Measured properties

By experiment, one obtains for LiCo6Ge6 (P6/mmm, for Co-Co) a bond length of 2.52 Å. By experiment, one obtains for PbZrF6 (β-BaZrF6 type, average Zr-F, eight-coordinate Zr, for Zr-F) a bond length of 2.1 Å.